Laboratory data

- GaAs (p-type, with Au, 300 K): Schottky barrier for holes (experimental) 0.48 eV
- Si ((100) face, p-type Si, ideality factor 1.57, with ErSi1.7, 298 K): Schottky barrier for holes (experimental) 0.71 eV
- Si (p-type, (111) and (100) substrates, with Pd2Si): Schottky barrier for holes (experimental) 0.35 eV
- C (Fd-3m, film, diamond, zero bias, graphene contact on boron-doped microcrystalline diamond, with C, 298 K): Schottky barrier for holes (experimental) 1.57 eV
- Si ((100) face, silicide film annealed at 500 C, with ErSi2): Schottky barrier for holes (experimental) 0.74 eV
- Si ((110) face, p-type, epitaxial, 7-fold {111}A interface, with NiSi2): Schottky barrier for holes (experimental) 0.45 eV
- Si (p-type, with Ni): Schottky barrier for holes (experimental) 0.51 eV
- Si ((100) face, p-type Si, with YSi1.7): Schottky barrier for holes (experimental) 0.75 eV